Task: give the experimental result for Co3O4 (Fd-3m, film, spinel, A1g Raman mode, epitaxial (111) film on sapphire).
Answer: highest zone-centre phonon 691 cm⁻¹

Q: What highest zone-centre phonon has been measured for BiFeO3 (R3c, E mode, highest Raman-active mode)?
A: 598.84 cm⁻¹.

Q: What highest zone-centre phonon has been measured for K2PdCl4?
A: 336 cm⁻¹.

Q: What highest zone-centre phonon has been measured for CdSiP2 (I-42d, LO component, Γ5 symmetry, 298 K)?
A: 512 cm⁻¹.